{"formula": "TiO2 (tetragonal, in the basal plane)", "source": "experimental", "static permittivity": 85}
{"formula": "Gd2(MoO4)3 (orthorhombic, point group mm2, unclamped (constant stress), along c)", "source": "experimental", "static permittivity": 10.2}